Measured properties

Experiment gives ZnFe2O4 (Fd-3m, powder, spinel, isothermal, third-order Birch-Murnaghan fit, 298 K) a bulk modulus of 178 GPa.

Experiments find that Fe (polycrystal, Voigt-Reuss-Hill average of single-crystal data, 300 K) has a bulk modulus of 168 GPa.

Experiment gives RbCl (Fm-3m, rocksalt, isothermal, from compiled elastic constants, 298 K) a bulk modulus of 15.55 GPa.

Experiments find that RbAl(SeO4)2(H2O)12 (alum, from single-crystal elastic constants, 298 K) has a bulk modulus of 14.7 GPa.

Experiment gives InAs (cubic) a bulk modulus of 57.9 GPa.

Experiment gives Cu2O a bulk modulus of 121 GPa.

Experiments find that B4C (ceramic) has a bulk modulus of 218 GPa.

Experiment gives Mg0.85Fe0.15SiO3 (Pnma, bridgmanite, isothermal, pressure derivative 4) a bulk modulus of 259 GPa.

Experiments find that Ag (adiabatic, 572.5 K) has a bulk modulus of 97.3 GPa.

Experiments find that Lu2O3 (Ia-3, polycrystal, Mn2O3 type, isothermal, 96% dense, 293 K) has a bulk modulus of 138.96 GPa.

Experiment gives Fe77B23 (amorphous, metallic glass, approximate value, 298 K) a bulk modulus of 163 GPa.

Experiments find that Ti (β, adiabatic, just above the transformation temperature to the β-phase) has a bulk modulus of 89.6 GPa.

Experiment gives Sn (tetragonal, isothermal, converted from adiabatic, 423 K) a bulk modulus of 49.2 GPa.

Experiments find that CaF2 (Fm-3m, fluorite, isothermal, zero pressure) has a bulk modulus of 81 GPa.

Experiment gives Sn (β) a bulk modulus of 58 GPa.

Experiments find that CaAl2Si2O8 (adiabatic, 298 K) has a bulk modulus of 92 GPa.

Experiment gives Gd a bulk modulus of 35.5 GPa.

Experiment gives InAs (F-43m, zincblende, low-temperature limit) a bulk modulus of 63.6 GPa.

Experiment gives CaMg(CO3)2 (dolomite, isotropic polycrystal average) a bulk modulus of 94.9 GPa.

Experiments find that CaO (isothermal, from adiabatic modulus, 300 K) has a bulk modulus of 110.6 GPa.

Experiments find that RbGa(SO4)2(H2O)12 (alum, from single-crystal elastic constants, 298 K) has a bulk modulus of 14.8 GPa.

Experiment gives LiF (adiabatic, from single-crystal elastic constants, 298 K) a bulk modulus of 69.6 GPa.

Experiments find that Fe3Al2Si3O12 (Ia-3d, almandine) has a bulk modulus of 177.9 GPa.

Experiment gives PbF2 (cubic, adiabatic, 296 K) a bulk modulus of 63 GPa.

Experiment gives Ta (bcc) a bulk modulus of 191 GPa.

Experiment gives LuFe2O4 (P-1, powder, T1 triclinic P-1, low-temperature phase, uncertainty 38 GPa, 50 K) a bulk modulus of 187 GPa.

Experiments find that CaHPO4(H2O)2 (powder, isotropic compact, extrapolated from high pressure to full density) has a bulk modulus of 55 GPa.

Experiments find that CdTe (adiabatic, 4 K) has a bulk modulus of 44.5 GPa.

Experiments find that Al6Si2O13 (ceramic, mullite, void-free value, corrected for porosity) has a bulk modulus of 173.9 GPa.

Experiments find that LiH (adiabatic, 77 K) has a bulk modulus of 33.1 GPa.

Experiment gives Al (Fm-3m, fcc, 298 K) a bulk modulus of 76.1 GPa.

Experiments find that Mn3Al2Si3O12 (Ia-3d, powder, spessartine) has a bulk modulus of 171.8 GPa.